## Si3N4 (film, N 1s, sub-nm interfacial nitride layer in oxynitride film on Si(001), for N)
Lab-measured results
core-level binding energy: 398 eV